Values from experiment

composition & method & refractive index \\
\hline
KGd(WO4)2 (at 1060 nm, Nd-doped laser crystal, rounded value) & experiment & 2 \\
Bi3.25La0.75Ti3O12 (film, at 800 nm) & experiment & 2.4 \\
La2O2S (P-3m1, hexagonal) & experiment & 2.2 \\
Na3.55K0.11Ca1.99Mg0.03Sr0.02Ba0.03Al8.17Fe0.06Si39.90O96(H2O)28.42 (Cmcm, at 589 nm, mordenite, natural hydrated mineral, composition from same locality, least principal value) & experiment & 1.5 \\
Mg2B6O11(H2O)15 (at 589 nm, kurnakovite, least principal value) & experiment & 1.5 \\
SiO2 (amorphous, film, at 250 nm) & experiment & 1.5 \\
NaLa(MoO4)2 (I41/a, approximate, 1-10% Nd-doped laser crystal) & experiment & 2 \\
Y3Al5O12 (Ia-3d, at 1060 nm, garnet) & experiment & 1.8 \\